Reported measurements

Pt (Fm-3m, fcc) | lab-measured | heat capacity 25.4 J/(mol K)
Mn (mean over temperature range, 287 to 370 K) | lab-measured | heat capacity 28 J/(mol K)
ErCl3(H2O)6 (298.15 K) | lab-measured | heat capacity 343 J/(mol K)
SiC (F-43m, 3C, 298 K) | lab-measured | heat capacity 27 J/(mol K)